Reported measurements

PuBr3 (PuBr3 type) | experimental | unit cell a = 4.1 Å, b = 12.64 Å, c = 9.14 Å
MgZn2 (hexagonal, rod-shaped precipitate in Mg-Zn alloy) | experimental | unit cell c = 8.5 Å
Co1.5MnSb (L2_1/C1_b) | experimental | unit cell a = 5.929 Å
Sb | experimental | unit cell a = 4.307 Å, c = 11.273 Å
Cu2Te (β (orthorhombic), phase stable 548-593 K) | experimental | unit cell a = 4.5 Å, b = 7.8 Å, c = 14.8 Å
NH2OH (orthorhombic) | experimental | unit cell a = 7.292 Å, b = 4.392 Å, c = 4.875 Å
Na2SnSe3 (monoclinic) | experimental | unit cell a = 7.244 Å, b = 16.218 Å, c = 6.174 Å
YbPdTl (P-62m, Fe2P type) | experimental | unit cell a = 7.719 Å, c = 3.899 Å
ZnAs2 (monoclinic) | experimental | unit cell c = 7.985 Å
(NH4)2AgBi(NO2)6 (J2_1 or related) | experimental | unit cell a = 11.1 Å
Ca9CdF2(PO4)6 (apatite) | experimental | unit cell a = 9.36 Å, c = 6.88 Å
Re24Ti5 (I-43m, A12) | experimental | unit cell a = 9.587 Å
K2U6O19(H2O)11 (compreignacite) | experimental | unit cell a = 7.16 Å, b = 12.14 Å, c = 14.88 Å
GeO2 (P42/mnm, rutile) | experimental | unit cell a = 4.403 Å, c = 2.865 Å
Ca3Sc2Si3O12 (Ia-3d, garnet) | experimental | unit cell a = 12.25 Å
W (powder, 297.95 K) | experimental | unit cell a = 3.165 Å
ErH2 (Fm-3m, fluorite, 298 K) | experimental | unit cell a = 5.128 Å
YH2 (Fm-3m, β (fluorite), 300 K) | experimental | unit cell a = 5.21 Å
BaRh4Sb10Sn2 (Im-3, powder, filled skutterudite) | experimental | unit cell a = 9.306 Å
La2GeS5 (monoclinic, La2GeS5 type, monoclinic angle is gamma (unique axis c)) | experimental | unit cell b = 7.675 Å
In2Se3 (α (hexagonal)) | experimental | unit cell a = 4.025 Å, c = 19.235 Å
TlIO3 (perovskite, cubic or pseudocubic perovskite cell) | experimental | unit cell a = 4.51 Å
Rh2MnTl (B2 (disordered Heusler), doubled cell, 2a of the B2 cell) | experimental | unit cell a = 6.324 Å
Mg (powder, 291 K) | experimental | unit cell a = 3.208 Å
U2N3 (β, hexagonal) | experimental | unit cell a = 3.7 Å, c = 5.825 Å
C3N4 (film, β, hot-filament CVD film on Ni(100)) | experimental | unit cell a = 6.24 Å, c = 2.36 Å
SnO2 (P42/mnm, polycrystal, tetragonal, minority phase in sintered SnTe pellet) | experimental | unit cell a = 4.761 Å, c = 3.201 Å
Nb4Si (hexagonal, ε-Fe3N type) | experimental | unit cell a = 3.59 Å, c = 4.46 Å
CrY2S4 (orthorhombic, cell with halved c) | experimental | unit cell a = 12.53 Å
ErCo4B | experimental | unit cell a = 4.979 Å, c = 6.869 Å
As | experimental | unit cell a = 3.754 Å, c = 10.52 Å
Mg6Mn2(OH)16CO3(H2O)4 (desautelsite) | experimental | unit cell a = 6.23 Å, c = 46.78 Å